Measured properties

Experiment gives Nb (initial density of shock-compression samples) a density of 8.59 g/cm³.
Experiment gives NH4HSO4 (orthorhombic) a density of 1.82 g/cm³.
Experiments find that Au (technically pure) has a density of 19.3 g/cm³.
Experiments find that TlNiSe2 (tetragonal) has a density of 8.692 g/cm³.